Laboratory data

LuNi0.57Ga1.43 (KHg2 type) by measurement -> unit cell a = 6.83 Å, b = 4.29 Å, c = 7.44 Å
NiO (fcc, cubic phase above 210 C) by measurement -> unit cell a = 4.19 Å
Cd5(OH)8(NO3)2(H2O)2 (powder) by measurement -> unit cell a = 18.93 Å, b = 6.86 Å, c = 5.93 Å
NH3B3H7 (tetragonal, 298 K) by measurement -> unit cell a = 6.11 Å, c = 6.57 Å
FePt (P4/mmm, CuAu type (L1_0), face-centred tetragonal cell, c/a = 0.973) by measurement -> unit cell a = 3.87 Å
Zr(Al0.25Fe0.75)2 (P63/mmc, C14) by measurement -> unit cell a = 5.06 Å, c = 8.25 Å
Pt2Sr (Fd-3m, C15 Cu2Mg type) by measurement -> unit cell a = 7.78 Å
Sn (α) by measurement -> unit cell a = 6.46 Å
(NH4)3Ir(NO2)6 (J2_1 or related) by measurement -> unit cell a = 10.75 Å
Na2MgAl10O17 (β''-Al2O3) by measurement -> unit cell a = 5.61 Å, c = 33.85 Å
Sr(Ca0.5Re0.5)O3 (orthorhombic) by measurement -> unit cell a = 5.76 Å, b = 8.21 Å, c = 5.85 Å
CoFe2O4 (Fd-3m, ceramic, cubic spinel, 298 K) by measurement -> unit cell a = 8.41 Å
Al5Ba4 (P63/mmc) by measurement -> unit cell a = 6.09 Å, c = 17.78 Å
YCo6Ge6 (P6/mmm) by measurement -> unit cell a = 5.07 Å, c = 3.91 Å
Co2Al9 (Co2Al9 type) by measurement -> unit cell a = 6.21 Å, b = 6.29 Å, c = 8.56 Å
Bi2Mo2O9 by measurement -> unit cell a = 11.97 Å, b = 10.81 Å, c = 11.9 Å
SrNaP3O9(H2O)3 by measurement -> unit cell a = 16.17 Å, b = 12.01 Å, c = 10.64 Å
KF by measurement -> unit cell a = 5.3 Å
BN (P63mc, powder, wurtzite) by measurement -> unit cell c = 4.18 Å
TlF3 (orthorhombic) by measurement -> unit cell a = 5.8 Å, b = 6.97 Å, c = 4.84 Å
Nd3Ru4Al12 (P63/mmc, powder, Gd3Ru4Al12 type) by measurement -> unit cell a = 8.86 Å, c = 9.62 Å
PbIn6Te10 (cubic) by measurement -> unit cell a = 19.39 Å
Er2Rh3Ge5 (Lu2Co3Si5 type) by measurement -> unit cell a = 9.93 Å, b = 12.03 Å, c = 5.81 Å
K by measurement -> unit cell a = 5.34 Å
Fe2CrAl (Fm-3m, L2_1) by measurement -> unit cell a = 5.8 Å
BaAlF5 (γ) by measurement -> unit cell b = 9.72 Å, c = 7.37 Å
La3Ge2S8I (monoclinic) by measurement -> unit cell a = 16.16 Å, b = 7.98 Å, c = 11.02 Å
LaSi2 (tetragonal) by measurement -> unit cell a = 4.28 Å, c = 13.75 Å
Mg1.75SiH0.5O4 (hydrous wadsleyite, 298 K) by measurement -> unit cell a = 5.66 Å, b = 11.55 Å, c = 8.25 Å
Nd2Ni5B4 (cell setting with beta 125.687 deg, 298 K) by measurement -> unit cell c = 6.76 Å
Pr (α, hexagonal) by measurement -> unit cell a = 3.67 Å, c = 11.83 Å
Mo2N (cubic, NaCl-type with 50% N vacancies) by measurement -> unit cell a = 4.16 Å